{"formula": "K4Mo4O12(O2)2 (within peroxo ligand, for O-O)", "source": "experimental", "bond length [Å]": 1.48}
{"formula": "Pu2Co (P321, Fe2P type, Co-rich limit, for Pu-Pu)", "source": "experimental", "bond length [Å]": 3.21}
{"formula": "Zn3(BO3)2 (C2/c, monoclinic, Zn(1)-O(1), second bond, for Zn-O)", "source": "experimental", "bond length [Å]": 2.004}
{"formula": "Ir4Ge5 (P-4c2, for Ir-Ge)", "source": "experimental", "bond length [Å]": 2.519}
{"formula": "BaTiSi3O9 (benitoite, 6 equal bonds, for Ti-O)", "source": "experimental", "bond length [Å]": 1.942}
{"formula": "Er2FeC4 (orthorhombic, for C-C)", "source": "experimental", "bond length [Å]": 1.33}
{"formula": "IrHo3I3 (P21/m, shortest, for Ho-Ho, 293 K)", "source": "experimental", "bond length [Å]": 3.523}
{"formula": "Na8Al6Si6O24Br2 (sodalite, for Na-O)", "source": "experimental", "bond length [Å]": 2.356}